Experimental results

Researchers measured LiH (600 K) and found that its linear thermal expansion coefficient is 54.5 10⁻⁶/K.
When AlSb (cubic, 300 K) is measured, the linear thermal expansion coefficient is 4.4 10⁻⁶/K.